composition & method & hole mobility [cm²/(V s)] \\
\hline
GaN (film, 3.8e+17 carriers per cm³, p-type, Mg-doped, annealed at 850 C, Hall, 298 K) & experiment & 12.8 \\
GaAs (F-43m, zincblende, low doping, 298 K) & experiment & 300 \\
AlSb (near-intrinsic impurity level, 300 K) & experiment & 420 \\
GaSb (F-43m, zincblende, typical moderately doped material, 300 K) & experiment & 850 \\